Researchers measured GaN (film, cubic (β), on MgO, electron concentration at least 1e18 cm-3, excitonic effects neglected, modulated photoreflectance, 10 K) and found that its band gap is 3.3 eV.

Researchers measured GaN (P63mc, wurtzite, direct, 300 K) and found that its band gap is 3.45 eV.

Researchers measured Cu3YS3 (P-3, trigonal, conductivity) and found that its band gap is 1.78 eV.

When Ga0.83In0.17As is measured, the band gap is 1.18 eV.

Researchers measured BN (hexagonal) and found that its band gap is 5.96 eV.

Researchers measured Ba2In2Si3O10S (orthorhombic) and found that its band gap is 4.64 eV.

Researchers measured Ga0.52In0.48P (film, disordered, MOVPE-grown, lattice-matched to GaAs, 300 K) and found that its band gap is 1.91 eV.

When K2ZnSn2Se6 (tetragonal) is measured, the band gap is 1.71 eV.